Reported measurements

Experiments find that ZnSe (film, direct, sputtered at 60 W, 37 nm thick, optical absorption Tauc plot) has an optical gap of 2.54 eV.